As measured, EuSe (Fm-3m, NaCl type) is found to have a Néel temperature of 4.58 K.
As measured, MgCr2O4 (spinel, spiral order) is found to have a Néel temperature of 12.5 K.
LaFeAsO (powder, approximate) was studied experimentally, and its Néel temperature equals 140 K.
U2Ru3Ga9 (Cmcm, Y2Co3Ga9 type) was studied experimentally, and its Néel temperature equals 16 K.
As measured, USnTe (P4/nmm, ZrSiS type) is found to have a Néel temperature of 68 K.
As measured, TbCoO3 is found to have a Néel temperature of 3.3 K.
Yb3Pt4 (zero field) was studied experimentally, and its Néel temperature equals 2.4 K.
As measured, SmCo3B2 (ferromagnetic below about 42 K) is found to have a Néel temperature of 46.5 K.
CsCrI3 was studied experimentally, and its Néel temperature equals 27 K.
Nd0.5Sr0.5MnO3 (Pnma, orthorhombic perovskite, GdFeO3 type, first-order ferromagnetic-to-antiferromagnetic transition with charge ordering) was studied experimentally, and its Néel temperature equals 158 K.
As measured, DyNi2B2C is found to have a Néel temperature of 10.3 K.
V4O7 (Magnéli phase) was studied experimentally, and its Néel temperature equals 34 K.
As measured, MnF3 (powder) is found to have a Néel temperature of 43 K.
As measured, NdRh2Zn20 (Fd-3m, powder, CeCr2Al20 type, power-law fit with fixed exponent 0.36) is found to have a Néel temperature of 1.14 K.
MnNiGe (Pnma, TiNiSi type, spiral antiferromagnet, martensite phase) was studied experimentally, and its Néel temperature equals 356 K.
Mn0.25Co0.75O was studied experimentally, and its Néel temperature equals 251 K.